Measured properties

[measured] TlInSe2: electron mobility = 225 cm²/(V s)
[measured] Si (approximate, 298 K): electron mobility = 1600 cm²/(V s)
[measured] GaAs (weak doping limit, 300 K): electron mobility = 8500 cm²/(V s)
[measured] SiC (P63mc, 4H, 300 K): electron mobility = 700 cm²/(V s)
[measured] Si0.8Ge0.2 (film, n-type, donors 7.60e17 cm-3, strained on Si, LPCVD, in-plane, 295 K): electron mobility = 165 cm²/(V s)
[measured] Sn (Fd-3m, α (grey tin), from measured T^-3/2 law, 298 K): electron mobility = 2300 cm²/(V s)
[measured] TbB4 (ceramic, 1e+22 carriers per cm³, metallic, single-band analysis, corrected for porosity, Hall, 293 K): electron mobility = 20 cm²/(V s)
[measured] In2O3 (1.4e+21 carriers per cm³, bixbyite, degenerate n-type transparent conductor, highly doped): electron mobility = 103 cm²/(V s)
[measured] In0.53Ga0.47As (film, 2e+13 carriers per cm³, undoped, 3 um thick layer, 77 K): electron mobility = 104000 cm²/(V s)
[measured] InP (film, 3e+13 carriers per cm³, Hall, 300 K): electron mobility = 6300 cm²/(V s)
[measured] CdSnAs2 (1.1e+18 carriers per cm³, Hall): electron mobility = 3140 cm²/(V s)
[measured] InSb (1.5e+18 carriers per cm³, n-type, doped with Sn by slow-neutron irradiation, unannealed, Hall): electron mobility = 5000 cm²/(V s)
[measured] ZnTe (purest material, drift, 300 K): electron mobility = 340 cm²/(V s)
[measured] SiC (P63mc, 4H, lightly doped, along c, 298 K): electron mobility = 1000 cm²/(V s)
[measured] GaN (8.9e+19 carriers per cm³, n-type, O-doped, grown by oxide vapour phase epitaxy): electron mobility = 90.3 cm²/(V s)
[measured] InP (semi-insulating, Fe-doped, as-grown LEC, Hall): electron mobility = 3058 cm²/(V s)